Measured properties

By experiment, one obtains for Cu(NO3)2 (291 K) a formation enthalpy of -73 kcal/mol.

By experiment, one obtains for Cs2CO3 a formation enthalpy of -277 kcal/mol.

Measurements on FeB (298 K) yield a formation enthalpy of -17 kcal/mol.

By experiment, one obtains for SnI2 (298 K) a formation enthalpy of -34 kcal/mol.

Measurements on ThO2 (cubic) yield a formation enthalpy of -293 kcal/mol.

By experiment, one obtains for PCl5 a formation enthalpy of -106 kcal/mol.

By experiment, one obtains for OsO2 (298 K) a formation enthalpy of -70 kcal/mol.

By experiment, one obtains for GaSb (ZnS type, 298 K) a formation enthalpy of -10 kcal/mol.

Measurements on ThCl4 (298 K) yield a formation enthalpy of -300 kcal/mol.

Measurements on RbI (298 K) yield a formation enthalpy of -81 kcal/mol.

Measurements on Cr2O3(H2O)3 (298 K) yield a formation enthalpy of -517 kcal/mol.

By experiment, one obtains for Pu2O3 (hexagonal, derived from high-temperature data corrected to 298 K, 298 K) a formation enthalpy of -409 kcal/mol.

By experiment, one obtains for WCl6 (298 K) a formation enthalpy of -142 kcal/mol.

Measurements on NbC0.5 (298 K) yield a formation enthalpy of -23 kcal/mol.

Measurements on ZrO2 (monoclinic, 298 K) yield a formation enthalpy of -259 kcal/mol.

By experiment, one obtains for ZrF4 (α, 298 K) a formation enthalpy of -457 kcal/mol.

By experiment, one obtains for MnSO4(H2O)5 (298 K) a formation enthalpy of -610 kcal/mol.

Measurements on CsCl yield a formation enthalpy of -110 kcal/mol.

Measurements on BiSeI yield a formation enthalpy of -27 kcal/mol.

Measurements on Ba(ClO3)2 (291 K) yield a formation enthalpy of -177 kcal/mol.

By experiment, one obtains for ZrCl4 (298 K) a formation enthalpy of -233 kcal/mol.

By experiment, one obtains for BaC2 (298 K) a formation enthalpy of -18 kcal/mol.

Measurements on Ti3O5 (β, 298 K) yield a formation enthalpy of -585 kcal/mol.

By experiment, one obtains for LiBeF3 (298 K) a formation enthalpy of -394 kcal/mol.